Ba2Ge2Te5 (orthorhombic, calculated from X-ray cell) was studied experimentally, and its density equals 5.74 g/cm³.
Hg3Tl4Sb2As8S20 (Aea2, vrbaite) was studied experimentally, and its density equals 5.4 g/cm³.
As measured, AlN (2H) is found to have a density of 3.26 g/cm³.
As measured, SrCa0.5Re0.5O3 (perovskite, from unit-cell volume) is found to have a density of 5.971 g/cm³.
As measured, PuCl3 (298 K) is found to have a density of 5.7 g/cm³.
As measured, Bi3O(OH)(VO4)2 (schumacherite) is found to have a density of 6.86 g/cm³.
As measured, Ba2Fe(CN)6(H2O)6 (monoclinic, 298 K) is found to have a density of 2.666 g/cm³.
CrSi2 (P6222, C40) was studied experimentally, and its density equals 4.988 g/cm³.